Values from experiment

## GaAs (acceptor, fourth of five levels, for Cu)
Measured results
defect level above the valence band: 0.24 eV

## Si (film, VV(+) charge state, p-type epitaxial Si, for divacancy)
Measured results
defect level above the valence band: 0.21 eV

## Ge (first acceptor, substitutional, for Pt)
Measured results
defect level above the valence band: 0.04 eV

## Si (shallow acceptor, for Al)
Measured results
defect level above the valence band: 0.069 eV

## Si (donor, for Hg)
Measured results
defect level above the valence band: 0.33 eV

## Si (<100> pair, metastable at room temperature, for Fe-Ga pair)
Measured results
defect level above the valence band: 0.14 eV

## CdTe (single donor (0/+), for V)
Measured results
defect level above the valence band: 0.74 eV

## Si (acceptor, for Tl, 300 K)
Measured results
defect level above the valence band: 0.26 eV

## SiC (P63mc, 6H, acceptor, first of three split levels, for Al)
Measured results
defect level above the valence band: 0.28 eV

## Si (ion-implanted impurity, for Be)
Measured results
defect level above the valence band: 0.42 eV

## Si (donor, substitutional, activation energy, for Au)
Measured results
defect level above the valence band: 0.34 eV

## CdTe (deep hole trap Cs1 specific to Cs doping, not the shallow acceptor; emission activation energy, p-type, for Cs)
Measured results
defect level above the valence band: 0.64 eV